## Cd (relatively uncertain)
Experimental results
work function: 4.22 eV

## TbB6 (well-indexed samples, one of two conflicting values)
Experimental results
work function: 2.99 eV

## Ta (Im-3m, (111) face, bcc)
Experimental results
work function: 3.95 eV

## Cr (mean of literature values)
Experimental results
work function: 4.38 eV

## GaAs ((100) face, p-type)
Experimental results
work function: 4.38 eV

## Cu (film, deposited at 77 K, annealed at 333 K)
Experimental results
work function: 5.11 eV

## Nb (polycrystal, from Cs+/I- ion ratio with CsI beam, 1879 K)
Experimental results
work function: 3.84 eV

## LaB6 (approximate value)
Experimental results
work function: 2.7 eV